Experiments find that Ni3Se4 (wilkmanite) has a unit cell of a = 6.22 Å, b = 3.63 Å, c = 10.52 Å. Experiments find that CdBr2 (P63mc, Cd(OH)Cl type (C27)) has a unit cell of a = 3.985 Å, c = 12.561 Å. Experiments find that Sn0.56Sb0.44 (rhombohedrally distorted NaCl type) has a unit cell of a = 4.32 Å, c = 10.6 Å. Experiment gives AgTaS3 (orthorhombic, layered) a unit cell of a = 3.376 Å, b = 14.061 Å, c = 7.749 Å. Experiments find that Y1.4Gd0.6Tm1.0Fe4.2Ga0.8O12 (Ia-3d, film, garnet, epitaxial on gadolinium gallium garnet, Ne-implanted) has a unit cell of a = 12.375 Å. Experiments find that Ga (β) has a unit cell of a = 2.766 Å, b = 8.053 Å, c = 3.332 Å. Experiment gives PtO2 (hexagonal) a unit cell of a = 3.08 Å, c = 4.19 Å. Experiment gives AgMgF3 (Pm-3m, cubic perovskite) a unit cell of a = 3.918 Å.